Values from experiment

| formula | elastic constant C12 [GPa], measured |
|---|---|
| Na0.396K0.005Mg0.537Ca0.550Fe0.072Cr0.022Ti0.007Mn0.001Al0.433Si1.971O6 (omphacite, hydrous, ~710 ppm water, 298 K) | 85 |
| CdS (hexagonal, 298 K) | 52 |
| KCl (cubic, adiabatic, 298 K) | 6.9 |
| Lu (P63/mmc, hcp, 198 K) | 32 |
| NH4Al(SO4)2(H2O)12 (alum) | 11 |
| CuZn (β-brass) | 110 |
| BaSO4 (barite, 298 K) | 51 |
| Tl (P63/mmc, alpha, hcp, adiabatic, 295 K) | 35 |
| Ta (298 K) | 154 |